Experimental results

Fe0.65Ni0.35 (nominal 36% Ni by weight) was studied experimentally, and its density equals 8.15 g/cm³.
B6P (R-3m, boron carbide type, 300 K) was studied experimentally, and its density equals 2.599 g/cm³.
As measured, FeTiO3 (R-3, ilmenite, given as specific gravity) is found to have a density of 4.72 g/cm³.
As measured, Sr6BP5O20 (powder, tetragonal) is found to have a density of 3.691 g/cm³.
SiO2 (amorphous, annealed 1300 C 1 h then 1100 C 22 h) was studied experimentally, and its density equals 2.198 g/cm³.
As measured, RbIO3 is found to have a density of 4.56 g/cm³.
RbMgCl3 (P63/mmc, 6H) was studied experimentally, and its density equals 2.77 g/cm³.
As measured, Y2O3 (cubic, theoretical full density) is found to have a density of 5.03 g/cm³.
As measured, ZrB2 (hexagonal) is found to have a density of 6.09 g/cm³.
C (Fd-3m, diamond, theoretical (ideal crystal) density) was studied experimentally, and its density equals 3.515 g/cm³.
As measured, PbO (yellow form) is found to have a density of 9.45 g/cm³.
As measured, Na10.90Ca2.10Al3Sb8 (orthorhombic, calculated from X-ray cell, 200 K) is found to have a density of 3.46 g/cm³.
As measured, Mg2Si2O6 (enstatite) is found to have a density of 3.209 g/cm³.
Bi2S3 was studied experimentally, and its density equals 6.7 g/cm³.
As measured, TiC (Fm-3m, NaCl type, theoretical (X-ray) density) is found to have a density of 4.938 g/cm³.
FeSi (cubic, theoretical density) was studied experimentally, and its density equals 6.09 g/cm³.
As measured, K2UF6 (Fm-3m, α, cubic fluorite) is found to have a density of 4.53 g/cm³.
As measured, Mg2(CO3)(HBO3)(H2O)5 (canavesite) is found to have a density of 1.79 g/cm³.
As measured, KI (80 K) is found to have a density of 3.164 g/cm³.
As measured, C (amorphous, film, evaporated carbon) is found to have a density of 1.9 g/cm³.
Pt (at STP) was studied experimentally, and its density equals 21.4 g/cm³.
Ti2SnC was studied experimentally, and its density equals 6.36 g/cm³.
MnAl2(SO4)4(H2O)22 (P21/c, apjohnite, measured specific gravity) was studied experimentally, and its density equals 1.78 g/cm³.
As measured, CaAl2O4 is found to have a density of 2.98 g/cm³.
As measured, KAlSi3O8 (orthoclase, from specific gravity) is found to have a density of 2.56 g/cm³.
NiO (bunsenite) was studied experimentally, and its density equals 6.67 g/cm³.
As measured, AgInSe2 (I-42d, chalcopyrite) is found to have a density of 5.81 g/cm³.
CO2 (solid) was studied experimentally, and its density equals 1.53 g/cm³.
SiI4 (Pa-3, cubic) was studied experimentally, and its density equals 4.12 g/cm³.
As measured, MnUO2F4(H2O)4 (triclinic, X-ray density) is found to have a density of 3.61 g/cm³.
As measured, Mn(OH)2 (P-3m1, pyrochroite, artificial crystals, specific gravity, 286 K) is found to have a density of 3.258 g/cm³.
As measured, Fe2O3 (298 K) is found to have a density of 5.29 g/cm³.